Laboratory data

Measurements on Li2SO4(H2O) yield a piezoelectric coefficient d22 of 16 pC/N.
Measurements on LiTaO3 yield a piezoelectric coefficient d22 of 6.4 pC/N.